For potassium iodide (KI), the gap is approximately 6.2 eV. The valence and conduction bands of K2Hg6S7 are separated by 1.51 eV. K3Sb (α) has a 1.1 eV gap. KHg2 is metallic, so its gap is 0 eV.